| compound | bond length [Å], experimental |
|---|---|
| CaGa2S4 (Fddd, orthorhombic, shortest Ca-S distance, Ca(2)-S(8), for Ca-S) | 3 |
| Ni66Y33 (amorphous, for Y-Y) | 3.4 |
| Pt (for Pt-Pt) | 2.8 |
| TbNiC2 (for C-C) | 1.4 |
| Th2Ni17 (P63/mmc, Th2Ni17 type, Ni(1)-Ni(1) pair, for Ni-Ni) | 2.3 |
| Na2Pd(CN)4(H2O)3 (ion 1, C4 site, uncorrected for thermal motion, for Pd-C) | 2 |
| Al2S3 (wurtzite type, for Al-S) | 2.3 |
| Si3N4 (Fd-3m, γ (cubic spinel), Si(1)-N bond, for Si-N) | 1.8 |